- C (Fd-3m, diamond, approximate, 298 K): band gap (measured) 5.4 eV
- ZnO (approximate value): band gap (measured) 3.4 eV
- Ga0.51In0.49P (disordered alloy, approximate value, lattice matched to GaAs): band gap (measured) 1.9 eV
- CuInS2 (chalcopyrite): band gap (measured) 1.54 eV
- Hg0.70Cd0.30Te (77 K): band gap (measured) 0.25 eV
- CdTe (direct, 0 K): band gap (measured) 1.61 eV
- GaAs (500 K): band gap (measured) 1.33 eV
- CsLaGeS4 (orthorhombic): band gap (measured) 3.6 eV
- SiC (F-43m, 3C, absorption and luminescence, 4.2 K): band gap (measured) 2.4 eV
- Al0.4Ga0.6As (indirect, 298 K): band gap (measured) 1.96 eV
- Ti2O3 (R-3c, corundum, 298 K): band gap (measured) 0.2 eV
- Al2O3 (perpendicular orientation): band gap (measured) 8.85 eV